{"formula": "Fe0.4SnMo6S8", "source": "experimental", "unit cell": "a = 9.23 Å"}